Laboratory data

compound	cohesive energy (lab-measured) [kJ/mol]
Zr (atomisation enthalpy)	609